## Cu50Mn25Al23Ga2 (Fm-3m, polycrystal, Cu2MnAl type Heusler, ribbon)
Experimental results
magnetic order: ferromagnetic

## NdB2C2
Experimental results
magnetic order: antiferromagnetic

## Nd0.45Sr0.55MnO3 (A-type, not charge-ordered)
Experimental results
magnetic order: antiferromagnetic

## CoS2
Experimental results
magnetic order: ferromagnetic

## Pb3Fe2UO9 (cubic perovskite)
Experimental results
magnetic order: ferrimagnetic

## HoH2
Experimental results
magnetic order: antiferromagnetic

## NiF2 (weakly canted)
Experimental results
magnetic order: antiferromagnetic

## FeOOH (β, akaganeite)
Experimental results
magnetic order: antiferromagnetic

## Fe5C2 (chi carbide, monoclinic Mn5C2 type)
Experimental results
magnetic order: ferromagnetic

## CsMnF3 (easy-plane type)
Experimental results
magnetic order: antiferromagnetic

## Fe2O3 (hematite, weak parasitic ferromagnetism)
Experimental results
magnetic order: antiferromagnetic

## TbNi2Ge2
Experimental results
magnetic order: antiferromagnetic

## ErAl (weak field, metamagnetic, non-collinear)
Experimental results
magnetic order: antiferromagnetic

## FeCr1.4In0.6S4 (Fd-3m, spinel)
Experimental results
magnetic order: ferrimagnetic

## Fe7S8 (monoclinic 4c-pyrrhotite)
Experimental results
magnetic order: ferrimagnetic

## ErNi2Si2
Experimental results
magnetic order: antiferromagnetic